{"formula": "Zn", "source": "experimental", "transverse speed of sound [m/s]": 2290}
{"formula": "Y3Fe5O12 (garnet, along [001])", "source": "experimental", "transverse speed of sound [m/s]": 3840}
{"formula": "Ba0.4Na0.2NbO3 (orthorhombic mm2, thickness shear, piezoelectrically stiffened, along a)", "source": "experimental", "transverse speed of sound [m/s]": 3640}
{"formula": "GaP (F-43m, zincblende, polarised along [110], along [001], 300 K)", "source": "experimental", "transverse speed of sound [m/s]": 4130}
{"formula": "TiO2 (P42/mnm, rutile, average value)", "source": "experimental", "transverse speed of sound [m/s]": 5400}
{"formula": "PbTe (300 K)", "source": "experimental", "transverse speed of sound [m/s]": 1610}